In the laboratory, Mo (polycrystal, powder metallurgy, 298 K) shows a Young's modulus of 316 GPa.
According to lab measurements, Ni (Fm-3m, fcc, 298 K) has a Young's modulus of 202 GPa.
In the laboratory, Ba (Im-3m, A2, 298 K) shows a Young's modulus of 13 GPa.
In the laboratory, ZrB2 (hexagonal) shows a Young's modulus of 507 GPa.
According to lab measurements, Sn (I41/amd, A5) has a Young's modulus of 53 GPa.
According to lab measurements, AlN (1673 K) has a Young's modulus of 276 GPa.
In the laboratory, SrZrO3 (perovskite) shows a Young's modulus of 170 GPa.
According to lab measurements, SiC has a Young's modulus of 415 GPa.
In the laboratory, Bi (R-3m, A7, 298 K) shows a Young's modulus of 34 GPa.
According to lab measurements, Si3N4 (amorphous, film, sputter deposited) has a Young's modulus of 130 GPa.
According to lab measurements, W (isotropic average from single-crystal elastic constants, 80 K) has a Young's modulus of 418 GPa.
According to lab measurements, SiO2 (amorphous, vitreous silica) has a Young's modulus of 72 GPa.